Measured properties

[experimental] Ca4O3Cl2(H2O)15 (at 589 nm, orthorhombic, least principal value): refractive index = 1.481
[experimental] K2Mg(SO4)2(H2O)4 (at 589 nm, leonite, least principal value): refractive index = 1.483